In the laboratory, ZrO2 (P42/nmc, powder, tetragonal, in oxidized Zr(Cr0.15Fe0.85)2 powder, 298 K) shows a unit cell of a = 3.57 Å, c = 5.19 Å. In the laboratory, Cu2HgSiS4 (orthorhombic) shows a unit cell of c = 6.26 Å. According to lab measurements, Pb8K2(PO4)6 (P63/m, apatite) has a unit cell of a = 9.83 Å, c = 7.3 Å. According to lab measurements, Al1.97Cr0.03O3 (R-3c, powder, corundum, natural ruby, sample RI) has a unit cell of a = 4.76 Å, c = 13 Å. According to lab measurements, Nd0.56Y0.44Al3(BO3)4 has a unit cell of a = 9.31 Å, c = 7.28 Å. In the laboratory, Ag3Sb (P63/mmc, hexagonal, A3 type) shows a unit cell of a = 2.96 Å, c = 4.79 Å. In the laboratory, CaCu3Fe4O12 (Im-3, cubic AA'3B4O12-type perovskite) shows a unit cell of a = 7.3 Å. According to lab measurements, CsCoCl3(H2O)2 (1.3 K) has a unit cell of a = 8.89 Å, c = 11.31 Å. In the laboratory, CaAl2Si2O8(H2O)4 (gismondine, monoclinic) shows a unit cell of c = 9.84 Å. In the laboratory, CsCdErTe3 (orthorhombic) shows a unit cell of a = 4.46 Å, b = 16.81 Å, c = 11.71 Å. In the laboratory, YbI2 (P-3m1, CdI2 type) shows a unit cell of a = 4.5 Å, c = 6.97 Å. In the laboratory, Mg1.11Si1.89O6H2.22 (P-31m, phase D) shows a unit cell of a = 4.75 Å, c = 4.34 Å. According to lab measurements, PbZr0.52Ti0.48O3 (powder, monoclinic, 10 K) has a unit cell of a = 5.72 Å, c = 4.14 Å. In the laboratory, NiAl0.45Fe1.55O4 (spinel) shows a unit cell of a = 8.28 Å. According to lab measurements, HgSb4S8 (livingstonite, monoclinic cell) has a unit cell of a = 30.25 Å, b = 3.98 Å, c = 21.6 Å. In the laboratory, CaS (Fm-3m, NaCl type) shows a unit cell of a = 5.69 Å. According to lab measurements, Li0.9CoO2 (R-3m) has a unit cell of a = 2.82 Å, c = 14.08 Å. In the laboratory, La(OH)3 (hexagonal) shows a unit cell of a = 6.52 Å, c = 3.86 Å. According to lab measurements, Tb3Ga5O12 (Ia-3d, garnet) has a unit cell of a = 12.34 Å. In the laboratory, Mg3Cr2Si3O12 (Ia-3d, knorringite (garnet), 298 K) shows a unit cell of a = 11.6 Å. In the laboratory, PtS (cooperite) shows a unit cell of a = 3.47 Å, c = 6.11 Å. According to lab measurements, Ca3Pd (oP16) has a unit cell of a = 7.7 Å, b = 9.94 Å, c = 6.69 Å. According to lab measurements, TlHoTe2 (R-3m, α-NaFeO2 type) has a unit cell of a = 4.45 Å, c = 24.24 Å. According to lab measurements, UHg2 (hexagonal) has a unit cell of a = 4.99 Å, c = 3.23 Å. In the laboratory, Ta2Ni3Se5 (298 K) shows a unit cell of a = 12.71 Å, b = 3.51 Å, c = 17.25 Å. In the laboratory, CeFe4Al8 (I4/mmm, CeMn4Al8 type) shows a unit cell of a = 8.86 Å, c = 5.08 Å. In the laboratory, InPO4(H2O)2 (β, monoclinic) shows a unit cell of c = 8.89 Å. According to lab measurements, LiSrCrF6 (P-31c, LiCaAlF6 type) has a unit cell of a = 5.17 Å, c = 10.34 Å. In the laboratory, PuPO4 (powder, monazite, 298 K) shows a unit cell of a = 6.75 Å, b = 6.97 Å, c = 6.43 Å. According to lab measurements, AuMg (Pm-3m, CsCl type) has a unit cell of a = 3.26 Å. In the laboratory, DyAs (Fm-3m, NaCl type) shows a unit cell of a = 5.79 Å. According to lab measurements, ZnFe2O4 (Fd-3m, powder, spinel, quenched from 1200 C, in ZnO/ZnFe2O4 mixture from natural sphalerite) has a unit cell of a = 8.43 Å.